In the laboratory, Fe0.69Rh0.31 shows a Curie temperature of 702 °C. According to lab measurements, Fe3C (Pnma, cementite, nominal 25 at% C, synthesised at 1 GPa) has a Curie temperature of 186 °C. According to lab measurements, Fe3Pt (atomically disordered) has a Curie temperature of 17 °C. In the laboratory, Ni (99.98% Ni commercial grade) shows a Curie temperature of 353 °C. In the laboratory, Ni (spontaneous magnetization squared extrapolated to zero) shows a Curie temperature of 358 °C. In the laboratory, Fe0.562Ni0.438 (45 wt% Ni, soft magnetic alloy) shows a Curie temperature of 400 °C. According to lab measurements, Fe0.792Ni0.015S (pyrrhotite, natural, shocked, vacancy-disordered) has a Curie temperature of 349 °C. According to lab measurements, Fe80B20 (amorphous) has a Curie temperature of 378 °C. In the laboratory, Fe0.532Ni0.468 (composition converted from nominal wt% Ni) shows a Curie temperature of 480 °C. According to lab measurements, Co (polycrystal, powder-rolled high-purity strip) has a Curie temperature of 1121 °C. In the laboratory, Fe0.82V0.18 (approximate; composition printed as 18% V) shows a Curie temperature of 840 °C. According to lab measurements, Li0.5Fe1.75Cr0.75O4 (spinel) has a Curie temperature of 410 °C. According to lab measurements, Fe2.75Ti0.25O4 (Fd-3m, inverse spinel) has a Curie temperature of 468 °C. According to lab measurements, Co0.23Fe0.77 (approximate composition, typical value) has a Curie temperature of 940 °C. In the laboratory, NiFe1.25Al0.75O4 shows a Curie temperature of 294 °C. According to lab measurements, Fe7Se8 (B8_1 type with ordered vacancies) has a Curie temperature of 170 °C. According to lab measurements, Co0.7Zn0.3Fe2O4 (composition inferred from Curie temperature) has a Curie temperature of 340 °C. According to lab measurements, Ba3Cu2Fe24O41 has a Curie temperature of 437 °C. In the laboratory, Mn0.5Zn0.5Fe2O4 shows a Curie temperature of 90 °C. In the laboratory, Fe0.942Si0.058 (3 wt% Si, grain-oriented sheet) shows a Curie temperature of 750 °C. According to lab measurements, Fe0.65Ni0.35 (fcc, Invar, Fe-36%Ni) has a Curie temperature of 232 °C. According to lab measurements, Mg0.5Zn0.5Fe2O4 (Fd-3m, ceramic, spinel, commercial ferrite, approximate composition) has a Curie temperature of 120 °C. According to lab measurements, Li0.7Zn0.2Ti0.2V0.2Fe1.7O4 (Fd-3m, ceramic, spinel) has a Curie temperature of 426 °C. In the laboratory, Ni0.78Fe0.22 (approximate composition, typical value) shows a Curie temperature of 600 °C. According to lab measurements, Mg0.075Ti0.51Fe2.415O4 (Fd-3m, spinel, natural crystal) has a Curie temperature of 125 °C. According to lab measurements, Ba3Cu2Fe24O41 (Z-type) has a Curie temperature of 440 °C. In the laboratory, Mn3ZnC (perovskite, varies with Mn/Zn ratio) shows a Curie temperature of 80 °C. In the laboratory, Fe (high purity) shows a Curie temperature of 770 °C. According to lab measurements, Sr2FeMoO6 (ordered perovskite) has a Curie temperature of 146 °C. According to lab measurements, Fe2.4Ti0.6O4 (titanomagnetite, natural, composition close to x = 0.6) has a Curie temperature of 140 °C. According to lab measurements, MnBi (P63/mmc, low-temperature phase, coincides with structural transition on heating) has a Curie temperature of 355 °C. According to lab measurements, Co (99.6 wt% Co) has a Curie temperature of 1120 °C.